Measured properties

Experiment gives Mg (hexagonal) an elastic constant C33 of 58.7 GPa. Experiments find that Mg2SiO4 (forsterite, adiabatic, 298 K) has an elastic constant C33 of 235 GPa. Experiments find that ZnO (hexagonal, 293 K) has an elastic constant C33 of 221 GPa. Experiments find that CdSe (P63mc, wurtzite) has an elastic constant C33 of 83.6 GPa. Experiments find that CaCO3 (R-3c, calcite, 298 K) has an elastic constant C33 of 80.1 GPa. Experiment gives Bi (adiabatic, 298 K) an elastic constant C33 of 38.2 GPa. Experiments find that CdSe (hexagonal, class 6mm) has an elastic constant C33 of 83.66 GPa. Experiment gives H2O (ice) an elastic constant C33 of 14.28 GPa.